Hg3S2Cl2 ($E_g$ = 2.56 eV) is a semiconductor. For Nb2SC, the band gap is zero.